compound	thermal conductivity (measured) [W/(m K)]
MgF2 (in the basal plane)	21
Pt (0.05% impurities, 873 K)	81.3
Ba24Ga15Ge85 (Type III clathrate, n-type, approximate, temperature-independent)	0.85
Ce (Fm-3m, fcc)	13
V (273 to 373 K)	35.6
Si (recommended bulk value, peak of the conductivity, 30 K)	5500
UO2 (ceramic, rough guide value, 1273 K)	3.4
Ti (α, hexagonal, 298 K)	21.9
Ni	93
Cu (573 K)	384
Dy (along c, 200 K)	10
C (Fd-3m, diamond, approximate, 373 K)	1500